| Crystal | Gap (eV) |
|---|---|
| CeGa₂ | 0 |
| CsGaSnS₄ | 3.02 |